composition, source, Néel temperature [K]
"Nd (P63/mmc, double hcp, moments at hexagonal sites)", measured, 19
"Fe (Fm-3m, γ (fcc), coherent metastable precipitates in Cu matrix, containing 2-3% Cu)", measured, 67